Reported measurements

formula	resistivity (experimental) [μΩ cm]
USi3 (cubic, approximate)	60
Ag0.95Al0.05 (annealed, 298 K)	11